Experimental results

According to lab measurements, GdB6 (Pm-3m, CaB6 type) has a resistivity of 45 μΩ cm.
In the laboratory, LaS1.489 (cation-deficient R3-xS4 phase, metallic conduction, 323 K) shows a resistivity of 2600 μΩ cm.
According to lab measurements, Ti has a resistivity of 48.2 μΩ cm.
In the laboratory, Hf (298 K) shows a resistivity of 32 μΩ cm.
In the laboratory, Pt0.75Ir0.25 (alloy wire, nominal 25% Ir) shows a resistivity of 32 μΩ cm.
In the laboratory, Au (fcc, 293 K) shows a resistivity of 2.35 μΩ cm.
In the laboratory, Cu0.890Al0.110 (5 wt% Al, 300 K) shows a resistivity of 9.68 μΩ cm.
According to lab measurements, Cu (573.2 K) has a resistivity of 3.59 μΩ cm.
According to lab measurements, NbSi2 (P6222, CrSi2 type, in the basal plane, 298 K) has a resistivity of 39.2 μΩ cm.
In the laboratory, Co (P63/mmc, A3, 273 K) shows a resistivity of 5.06 μΩ cm.
According to lab measurements, W (given as conductivity, 273 K) has a resistivity of 4.9 μΩ cm.
According to lab measurements, Ru (polycrystal, 573.2 K) has a resistivity of 15.6 μΩ cm.
According to lab measurements, Pt0.9746Ir0.0254 (298 K) has a resistivity of 14.66 μΩ cm.
In the laboratory, YBa2Cu3O7 (film, in the basal plane, 100 K) shows a resistivity of 70 μΩ cm.
According to lab measurements, Al (298 K) has a resistivity of 2.83 μΩ cm.
According to lab measurements, Au0.265Pd0.735 (polycrystal, 273 K) has a resistivity of 24.65 μΩ cm.
In the laboratory, Ga (along c, 293 K) shows a resistivity of 8.1 μΩ cm.
In the laboratory, Mo2B5 (rhombohedral, 298 K) shows a resistivity of 25 μΩ cm.
According to lab measurements, Ga (high purity, given as conductivity, 300 K) has a resistivity of 15.2 μΩ cm.
In the laboratory, Re (polycrystal, hcp, 300 K) shows a resistivity of 19.88 μΩ cm.
According to lab measurements, Fe (ingot iron, typical value, 298 K) has a resistivity of 9.7 μΩ cm.
In the laboratory, Ti2AlN (MAX phase, residual resistivity ratio 2.8, 300 K) shows a resistivity of 34.3 μΩ cm.
According to lab measurements, Ni (1400 K) has a resistivity of 56 μΩ cm.
In the laboratory, YB6 (ceramic, hot-pressed, extrapolated to zero porosity, 298 K) shows a resistivity of 40 μΩ cm.
In the laboratory, Pd (polycrystal, 500 K) shows a resistivity of 17.94 μΩ cm.
In the laboratory, Co (residual resistivity subtracted, 295 K) shows a resistivity of 5.8 μΩ cm.
In the laboratory, SrMoO3 (film, perovskite, conductivity) shows a resistivity of 17.9 μΩ cm.
In the laboratory, Sn (I41/amd, white tin, residual resistivity subtracted, 295 K) shows a resistivity of 11 μΩ cm.
In the laboratory, Cu0.878Au0.122 (70 wt% Cu, 273 K) shows a resistivity of 7.12 μΩ cm.
In the laboratory, Al65Cu20Ru15 (quasicrystal, 298 K) shows a resistivity of 4000 μΩ cm.
According to lab measurements, Mg has a resistivity of 5 μΩ cm.
According to lab measurements, Fe (298 K) has a resistivity of 10.2 μΩ cm.